Measured properties

Al2O3 (ceramic, sintered) by measurement -> linear thermal expansion coefficient 7.1 10⁻⁶/K
MgAl2O4 (Fd-3m, spinel, 298 to 773 K) by measurement -> linear thermal expansion coefficient 7.3 10⁻⁶/K
SiO2 (amorphous, silica glass) by measurement -> linear thermal expansion coefficient 0.58 10⁻⁶/K
Al2O3 (FP alumina fibre, along fibre axis) by measurement -> linear thermal expansion coefficient 8.5 10⁻⁶/K
Zn2SiO4 (willemite) by measurement -> linear thermal expansion coefficient 3 10⁻⁶/K
Eu2O3 (Ia-3, C-type rare earth, common value for Eu2O3 and Sc2O3, 701 to 1473 K) by measurement -> linear thermal expansion coefficient 9.7 10⁻⁶/K
Mo (298 to 1366 K) by measurement -> linear thermal expansion coefficient 5.94 10⁻⁶/K
Cr2(MoO4)3 (orthorhombic Sc2(WO4)3 type, along c, 693 to 1023 K) by measurement -> linear thermal expansion coefficient -1.75 10⁻⁶/K
Cs0.89Fe3.9Si3.08Al0.02O10(OH)2 (C2/m, Cs-tetra-ferri-annite, along a*, 296 to 708 K) by measurement -> linear thermal expansion coefficient 0.7 10⁻⁶/K
Fe (298 to 373 K) by measurement -> linear thermal expansion coefficient 12.2 10⁻⁶/K
Si3N4 (amorphous, film, atmospheric-pressure CVD at 900 C) by measurement -> linear thermal expansion coefficient 4 10⁻⁶/K
Te (in the basal plane, 288 to 343 K) by measurement -> linear thermal expansion coefficient 27.51 10⁻⁶/K
KCl (300 K) by measurement -> linear thermal expansion coefficient 37.6 10⁻⁶/K
CaZr4P6O24 (ceramic, sintered at 1673 K for 1 h after drying, 293 to 1073 K) by measurement -> linear thermal expansion coefficient -2.33 10⁻⁶/K
KCl (Fm-3m, rock-salt, 6 K) by measurement -> linear thermal expansion coefficient 0.009 10⁻⁶/K
Al2O3 (sapphire, along c) by measurement -> linear thermal expansion coefficient 7.3 10⁻⁶/K
HgCl (along c, 300 K) by measurement -> linear thermal expansion coefficient 1.4 10⁻⁶/K
SiC (ceramic, high-resistivity insulating ceramic, 298 to 673 K) by measurement -> linear thermal expansion coefficient 3.7 10⁻⁶/K
Ru (hexagonal, along c, 323 K) by measurement -> linear thermal expansion coefficient 8.8 10⁻⁶/K
UN (Fm-3m, NaCl type, 290 to 1870 K) by measurement -> linear thermal expansion coefficient 9.9 10⁻⁶/K
Yb2SiO5 (ceramic, 298 to 1723 K) by measurement -> linear thermal expansion coefficient 6.65 10⁻⁶/K
GaN (hexagonal, along a) by measurement -> linear thermal expansion coefficient 5.6 10⁻⁶/K
Pb (99.9% pure, 373 K) by measurement -> linear thermal expansion coefficient 29.1 10⁻⁶/K
Cu (oxygen-free copper, 293 K) by measurement -> linear thermal expansion coefficient 17 10⁻⁶/K
CoAl2O4 (Fd-3m, spinel) by measurement -> linear thermal expansion coefficient 8.5 10⁻⁶/K
B4C (ceramic, mean up to the stated temperature) by measurement -> linear thermal expansion coefficient 4.8 10⁻⁶/K
ZnSe (F-43m, zincblende, 300 K) by measurement -> linear thermal expansion coefficient 7 10⁻⁶/K
AlN (hexagonal) by measurement -> linear thermal expansion coefficient 4.6 10⁻⁶/K
LaRu4P12 (Im-3, skutterudite, 10 to 300 K) by measurement -> linear thermal expansion coefficient 4.7 10⁻⁶/K
ZrC0.97 (298 to 1273 K) by measurement -> linear thermal expansion coefficient 7.01 10⁻⁶/K
SiO2 (hexagonal, along c, 298 K) by measurement -> linear thermal expansion coefficient 6.8 10⁻⁶/K
Si3N4 (ceramic, re-sintered, porosity below 0.2%) by measurement -> linear thermal expansion coefficient 3.55 10⁻⁶/K